Values from experiment

Rb (Im-3m, bcc, limit for highest purity, annealed, 273 K) by measurement -> resistivity 11.6 μΩ cm
Ag0.949Pd0.051 (polycrystal, annealed) by measurement -> resistivity 3.8 μΩ cm
Mo (Im-3m, bcc) by measurement -> resistivity 5.26 μΩ cm
Er (polycrystal, 273.2 K) by measurement -> resistivity 81 μΩ cm
Nb4AlC3 (ceramic, highly oriented (textured) sample, along c, 298 K) by measurement -> resistivity 200 μΩ cm
Ti (pure bulk, 293 K) by measurement -> resistivity 42 μΩ cm
Lu (along c, 298 K) by measurement -> resistivity 34.7 μΩ cm
Sn (conductivity, 273 K) by measurement -> resistivity 10 μΩ cm
Cr4B (orthorhombic) by measurement -> resistivity 176 μΩ cm
TiC (296 K) by measurement -> resistivity 173 μΩ cm
TiN (film, as-deposited sputtered film) by measurement -> resistivity 38 μΩ cm
Fe (ideal, residual resistivity subtracted, 80 K) by measurement -> resistivity 0.64 μΩ cm
Nb (273 K) by measurement -> resistivity 13.96 μΩ cm
Mn (293 K) by measurement -> resistivity 144 μΩ cm
W0.97Re0.03 (3 wt% Re, undoped, 1273 K) by measurement -> resistivity 37.9 μΩ cm
Ti by measurement -> resistivity 43.478 μΩ cm
YB4 (before annealing, along c, 298 K) by measurement -> resistivity 27 μΩ cm
C (graphite, electrical conductivity, in the basal plane) by measurement -> resistivity 33 μΩ cm
Re (P63/mmc, hcp, 293 K) by measurement -> resistivity 20 μΩ cm
In (polycrystal, rolled foil, 298 K) by measurement -> resistivity 9.42 μΩ cm
Pt (defect contribution subtracted, 298 K) by measurement -> resistivity 10.4 μΩ cm
Cr (293 K) by measurement -> resistivity 13.3 μΩ cm
Mo (Im-3m, bcc (A2), 273 K) by measurement -> resistivity 5.03 μΩ cm
Cu0.977Al0.023 (polycrystal, 400 K) by measurement -> resistivity 5.37 μΩ cm
MnSi (298 K) by measurement -> resistivity 200 μΩ cm
Au3Cu (disordered, phonon part only, 298 K) by measurement -> resistivity 2.3 μΩ cm
Na (printed as conductivity) by measurement -> resistivity 4.17 μΩ cm
Mo0.946Re0.054 (1473 K) by measurement -> resistivity 53.3 μΩ cm
Al (273 K) by measurement -> resistivity 2.52 μΩ cm
Ag0.949Pd0.051 (polycrystal, 400 K) by measurement -> resistivity 4.34 μΩ cm
Pt (293 K) by measurement -> resistivity 10.57 μΩ cm
Mo by measurement -> resistivity 5.8 μΩ cm